## Tl4Hg3Sb2As8S20 (at 640 nm, vrbaite, R1, lower of two polarised reflectances)
Measured results
reflectance: 27.1 %

## Al (film, at 404.6 nm, evaporated)
Measured results
reflectance: 90 %

## Pt (at 600 nm)
Measured results
reflectance: 68.8 %

## Mg (film, at 546.2 nm)
Measured results
reflectance: 84.3 %

## Fe2TiO4 (ulvospinel, visible light)
Measured results
reflectance: 17 %

## Se (P3121, at 460 nm, trigonal, in the basal plane)
Measured results
reflectance: 25.5 %

## Si (at 351 nm)
Measured results
reflectance: 57 %

## (GeTe)0.85Sn0.15 (amorphous, film, at 633 nm)
Measured results
reflectance: 37 %